{"formula": "KSCN", "source": "measured", "melting point [K]": 446.15}
{"formula": "K2ZnSiO4 (incongruent)", "source": "measured", "melting point [K]": 1570}
{"formula": "U0.8Pu0.2O2 (Fm-3m, CaF2 type)", "source": "measured", "melting point [K]": 3023}
{"formula": "Al", "source": "measured", "melting point [K]": 933.52}